Li₂ZnSnSe₄'s band gap is about 2.0 eV. For SrZnSnS₄, the band gap is around 2.83 eV. It takes 2.62 eV to lift an electron across the band gap of Zn₂In₂S₅. What is the band gap of lithium zinc phosphide (LiZnP)? It is 2.04 eV.